Reported measurements

When Au2NiZn (Pm-3m, powder, AuCu3 type, quenched from 800 C, high-temperature phase) is measured, the unit cell is a = 3.895 Å.
Researchers measured Na2SO4 (thenardite) and found that its unit cell is a = 5.85 Å, b = 12.29 Å, c = 9.75 Å.
Researchers measured Rb2As8S13(H2O) and found that its unit cell is a = 9.6 Å, b = 11.52 Å, c = 21.76 Å.
Researchers measured CuGaS2 (I-42d, chalcopyrite, 298 K) and found that its unit cell is a = 5.35 Å, c = 10.46 Å.
Researchers measured GdH3 (P63/mmc, LaF3 type (tysonite)) and found that its unit cell is a = 3.73 Å, c = 6.71 Å.
When LaCo5 (degassed, hydrogen removed) is measured, the unit cell is a = 5.108 Å, c = 3.95 Å.
When Cu2Te (hexagonal) is measured, the unit cell is a = 12.5 Å.
Researchers measured RhNiAs (P4/nmm, zaccariniite, Cu2Sb type) and found that its unit cell is a = 3.55 Å, c = 6.157 Å.